formula & method & thermal conductivity [W/(m K)] \\
\hline
Ag6In4.4Sb61Te28.6 (film, crystalline) & experiment & 1.6 \\
La (hexagonal) & experiment & 13 \\
Mo (polycrystal) & experiment & 137 \\
NH4H2PO4 (along a, 300 K) & experiment & 1.26 \\
ZrC (approximate value, 2773 K) & experiment & 39.7 \\
Ni (commercial purity, 300 K) & experiment & 62 \\
Fe (273 K) & experiment & 72.3 \\
Pb5Ge3O11 (298 K) & experiment & 0.763 \\
Pt (300 K) & experiment & 70 \\
Ca4GdO(BO3)3 (undoped host) & experiment & 2.1 \\
MgO (periclase, 473 K) & experiment & 25.1 \\
Al2O3 (R-3c, ceramic, α (corundum), ~99% alumina, 573 K) & experiment & 16.3 \\
Bi2Te3 (undoped, total) & experiment & 1.84 \\
Zr (273 to 373 K) & experiment & 20 \\
InAs (cubic, 300 K) & experiment & 27.3 \\
Au (293 K) & experiment & 312 \\
B4C & experiment & 40 \\
AlN (ceramic, hot-pressed, no additive, oxygen impurity in lattice, approximate) & experiment & 70 \\
Ti0.855Cr0.145 (bcc, approximate, matrix phase in diffusion couple) & experiment & 7 \\
Au & experiment & 293.08 \\
BN (ceramic, hexagonal, hot-pressed, parallel to pressing direction, 773 K) & experiment & 14.2 \\
Al2O3 (polycrystal, 673 K) & experiment & 12.27 \\
TiN (ceramic, typical technical grade) & experiment & 29 \\
GdCa4O(BO3)3 (along b, 545 K) & experiment & 1.18 \\
Al2O3 (ceramic, 99.9% Al2O3, translucent, 1073 K) & experiment & 6.3 \\
BeO (ceramic, 1273 K) & experiment & 20.4 \\
U (polycrystal, 173.2 K) & experiment & 24 \\
SiC (ceramic, pressureless sintered, density 3.13 g/cm3, 298 K) & experiment & 58.62 \\
Ge (amorphous, lattice part, medium to high temperatures) & experiment & 0.5 \\
Bi2S3 (Pnma, polycrystal, lattice part, doped with 0.5 wt% SnCl4, 673 K) & experiment & 0.53 \\
LiH (in helium, 335 K) & experiment & 7.28 \\
Al2O3 (R-3c, sapphire, 298 K) & experiment & 45.98 \\